| formula | zone-centre TO phonon [cm⁻¹], experimental |
|---|---|
| NH4Br (Pm-3m, CsCl type (phase II), approximate; disordered NH4 orientations) | 144 |
| GaN (F-43m, zincblende) | 554 |